Some typical values of the band-gap energy are 0 eV for LuC2 and 5.47 eV for C (diamond).